Experimental results

compound & method & magnetic order \\
\hline
Fe80Ni10Zr10 (amorphous) & experiment & ferromagnetic \\
ErCo12B6 & experiment & ferrimagnetic \\
MnAs (NiAs type) & experiment & ferromagnetic \\
KFe3(SO4)2(OH)6 (R-3m, jarosite) & experiment & antiferromagnetic \\
FePt0.5Ir0.5 & experiment & antiferromagnetic \\
Cr2O3 (R-3c, haematite type, collinear + - + - moments along c) & experiment & antiferromagnetic \\
TmMnO3 (P63cm, hexagonal) & experiment & antiferromagnetic \\
La1.4Sr1.6Mn2O7 (Ruddlesden-Popper n=2, ferromagnetic layers coupled antiferromagnetically along c, zero field) & experiment & antiferromagnetic \\
BaCoO3 (hexagonal perovskite, modulated structure of ferromagnetic chains) & experiment & antiferromagnetic \\
Fe2O3 (α, below Morin transition at 260 K) & experiment & antiferromagnetic \\
FeGe2 (I4/mcm, δ, C16 (CuAl2 type), with parasitic ferromagnetism) & experiment & antiferromagnetic \\
KVF3 (perovskite) & experiment & antiferromagnetic \\
Nd2BaNiO5 & experiment & antiferromagnetic \\
Nd5Co19B6 & experiment & ferromagnetic \\
Fe80B20 (amorphous) & experiment & ferromagnetic \\
DyMnO3 (orthorhombic perovskite, non-collinear spiral spin order below 25 K) & experiment & antiferromagnetic \\